Values from experiment

| formula | thermal conductivity [W/(m K)], experimental |
|---|---|
| Ag (fcc) | 430 |
| Ba3ZnTa2O9 (ceramic, complex perovskite) | 3.9 |
| C (graphite, single crystal or low-porosity sintered, 673 K) | 112 |
| Be (structural metal) | 208 |
| Mo (bcc, 2473 K) | 86.2 |
| C (amorphous, 973 K) | 2.5 |
| Al (366 K) | 215 |
| Pb (80 K) | 36.98 |